Values from experiment

Task: give the experimental result for Cu2O (at 632.8 nm).
Answer: refractive index 2.94